Experimental results

## Bi4Ti3O12 (pseudo-orthorhombic, pseudo-orthorhombic cell)
Experimental results
unit cell: a = 5.411 Å, b = 5.448 Å, c = 32.83 Å

## FeCr2Se4 (monoclinic, NiAs-related)
Experimental results
unit cell: c = 11.85 Å

## MnCrO3 (triclinic distorted ilmenite, 298 K)
Experimental results
unit cell: a = 5.113 Å, b = 5.385 Å, c = 4.991 Å

## SnOF2 (cubic)
Experimental results
unit cell: a = 8.89 Å